Laboratory data

## HgO (at 589 nm, montroydite, orthorhombic, greatest principal value)
Experimental results
refractive index: 2.65

## Cu3(CO3)2(OH)2 (at 589 nm, azurite, greatest principal value)
Experimental results
refractive index: 1.84

## Al2O3 (at 4300 nm, sapphire)
Experimental results
refractive index: 1.68

## K2La(NO3)5(H2O)2 (at 546.1 nm, least principal value)
Experimental results
refractive index: 1.5008

## AlO(OH) (at 589 nm, diaspore, least principal value)
Experimental results
refractive index: 1.705

## CaHAsO4(H2O)2 (at 589 nm, pharmacolite, single listed index)
Experimental results
refractive index: 1.589

## GaN (long-wavelength electronic limit n_inf, extrapolated, along c)
Experimental results
refractive index: 2.31

## LiNbO3 (at 589 nm, greatest principal value)
Experimental results
refractive index: 2.3

## Al2O3 (amorphous, at 12.4 nm)
Experimental results
refractive index: 0.966

## TiO2 (I41/amd, at 600 nm, anatase)
Experimental results
refractive index: 2.5

## Al23O27N5 (at 1030 nm, ALON)
Experimental results
refractive index: 1.776

## YAlO3 (Pnma, orthorhombic, at laser wavelength, 1064-1080 nm, greatest principal value)
Experimental results
refractive index: 1.952

## SrO (Fm-3m, at 656 nm, rock-salt)
Experimental results
refractive index: 1.856

## Na3Li(CrO4)2(H2O)6 (at 600 nm, in the basal plane)
Experimental results
refractive index: 1.612

## Sn (at 398 nm, bulk metal)
Experimental results
refractive index: 0.676

## NaAlSi3O8 (at 589 nm, albite, high-temperature, middle principal value)
Experimental results
refractive index: 1.5344